Table 2. Gap of some solids
Material	E_g (eV)
EuPt₄Ge₁₂	0
Au0.5Pt0.5	0